According to lab measurements, CuI (for Cu-I) has a bond length of 2.635 Å.

According to lab measurements, ThC2 (for C-C) has a bond length of 1.33 Å.